{"formula": "KNaThF6 (P-3, for Na-F)", "source": "measured", "bond length [Å]": 2.26}
{"formula": "YBa2Cu3O7 (orthorhombic, Y-O(3) bond, for Y-O)", "source": "measured", "bond length [Å]": 2.3843}
{"formula": "NiO (bunsenite, cation-oxygen distance, six-fold site mean, for Ni-O)", "source": "measured", "bond length [Å]": 2.084}
{"formula": "EuO (Fm-3m, rocksalt, for Eu-O)", "source": "measured", "bond length [Å]": 2.572}
{"formula": "YClH2 (R-3m, for Y-Cl)", "source": "measured", "bond length [Å]": 2.766}
{"formula": "Na2Te (Fm-3m, antifluorite, for Na-Te)", "source": "measured", "bond length [Å]": 3.17}
{"formula": "ReO3 (Pm-3m, ReO3 type, for Re-O)", "source": "measured", "bond length [Å]": 1.871}
{"formula": "Co(NH3)5Cl3 (shortest of four distinct Co-N distances, two bonds, for Co-N)", "source": "measured", "bond length [Å]": 1.962}
{"formula": "PbGd3Nb6Cl15O6 (for Gd-O)", "source": "measured", "bond length [Å]": 2.269}
{"formula": "MgPt(CN)4(H2O)7 (Pt-Pt spacing along chain, for Pt-Pt)", "source": "measured", "bond length [Å]": 3.155}
{"formula": "PrN (Fm-3m, rocksalt, for Pr-N)", "source": "measured", "bond length [Å]": 2.5835}
{"formula": "In2S3 (β, tetragonal defect spinel type, tetrahedral In, one of two distances, for In-S)", "source": "measured", "bond length [Å]": 2.44}
{"formula": "CdSe (F-43m, zinc blende, for Cd-Se)", "source": "measured", "bond length [Å]": 2.62}
{"formula": "CsMgCl3 (mean M-X distance, for Mg-Cl)", "source": "measured", "bond length [Å]": 2.496}
{"formula": "KNO2 (Cm, monoclinic, for K-O)", "source": "measured", "bond length [Å]": 2.75}
{"formula": "Li2MoO4 (P32, average; space group disputed, for Mo-O)", "source": "measured", "bond length [Å]": 1.768}
{"formula": "TiO2 (P42/mnm, rutile, mean over the octahedron, for Ti-O)", "source": "measured", "bond length [Å]": 1.961}
{"formula": "LaMnO3 (Pnma, perovskite, Mn-O2, shorter, for Mn-O)", "source": "measured", "bond length [Å]": 1.906}
{"formula": "NH4Al2Br7 (mean terminal bond in M2X7 anion, for Al-Br)", "source": "measured", "bond length [Å]": 2.27}
{"formula": "CuInSe2 (I-42d, chalcopyrite, for In-Se)", "source": "measured", "bond length [Å]": 2.598}
{"formula": "VOSO4(H2O)5 (short vanadyl V=O bond, for V-O)", "source": "measured", "bond length [Å]": 1.584}
{"formula": "PF5 (equatorial bond, for P-F, 109 K)", "source": "measured", "bond length [Å]": 1.52}
{"formula": "Cu2P2O7 (α, mean over all PO4 tetrahedra, for P-O)", "source": "measured", "bond length [Å]": 1.538}
{"formula": "CsHgBr3 (perovskite, for Cs-Br)", "source": "measured", "bond length [Å]": 4.07}